Experimental results

Q: What bond length has been measured for CoS (NiAs type, for Co-S)?
A: 2.34 Å.

Q: What bond length has been measured for Ca2B6O11(H2O)5 (colemanite, phase II, hydroxyl O(5)-H(54), site C, for O-H, 253 K)?
A: 1.01 Å.

Task: give the experimental result for Hf3N4 (I-43d, Th3P4 type, four shorter of eight bonds, for Hf-N).
Answer: bond length 2.17 Å

Q: What bond length has been measured for Mn (cubic, room-temperature phase, for Mn-Mn)?
A: 2.24 Å.

Q: What bond length has been measured for Ti4AlN2.9 (413 MAX phase, for Ti-Al)?
A: 2.818 Å.

Task: give the experimental result for CsLuNb6Cl18 (mean within Nb6 cluster, for Nb-Nb).
Answer: bond length 2.914 Å

Q: What bond length has been measured for LiBaCrF6 (P21/c, LiBaCrF6 type, 12-coordinate Ba site, for Ba-F)?
A: 2.89 Å.

Q: What bond length has been measured for K2Mo8O16 (Mo(1)-O(4), regular clusters, for Mo-O)?
A: 2.135 Å.

Q: What bond length has been measured for Al2O3 (R-3c, Al2O3 type (corundum), mean distance, six-coordinate metal, for Al-O)?
A: 1.91 Å.

Q: What bond length has been measured for BaSO4 (Pnma, barite, mean of 10 distances, for Ba-O)?
A: 2.879 Å.

Task: give the experimental result for ThSb (Fm-3m, NaCl type (B1), for Th-Sb).
Answer: bond length 3.159 Å

Q: What bond length has been measured for Ca2NCl (R-3m, for Ca-N)?
A: 2.45 Å.

Task: give the experimental result for AlP (for Al-P).
Answer: bond length 2.36 Å

Task: give the experimental result for H3PO4 (the three longer P-O bonds, for P-O).
Answer: bond length 1.57 Å

Q: What bond length has been measured for LaMnO3 (long bonds of Jahn-Teller distorted octahedron, approximate, for Mn-O)?
A: 2.2 Å.

Task: give the experimental result for CaAl2(OH)2(H2O)Si2O7 (mean Si-O distance in the silicate tetrahedra, for Si-O).
Answer: bond length 1.633 Å

Q: What bond length has been measured for Ti5O9 (P-1, triclinic, mean of Ti(3) octahedron, for Ti-O, 298 K)?
A: 2 Å.

Task: give the experimental result for BaSO4 (Pnma, barite type, shortest S-O distance, for S-O).
Answer: bond length 1.454 Å

Q: What bond length has been measured for Ca2SiO4 (Pnma, olivine, mean of M(2) octahedron, for Ca-O)?
A: 2.426 Å.

Q: What bond length has been measured for ZnS (P63mc, wurtzite, for Zn-S)?
A: 2.34 Å.

Task: give the experimental result for Cr2F5 (Cr(II) site, shortest distance, for Cr-F).
Answer: bond length 1.96 Å

Task: give the experimental result for Ar (Fm-3m, fcc, for Ar-Ar).
Answer: bond length 3.76 Å

Task: give the experimental result for Na2Pd(CN)4(H2O)3 (ion 2, C2-N2, uncorrected for thermal motion, for C-N).
Answer: bond length 1.171 Å

Task: give the experimental result for La0.7Sr0.3Mn0.9Ti0.1O3 (for Mn-O, 298 K).
Answer: bond length 1.9621 Å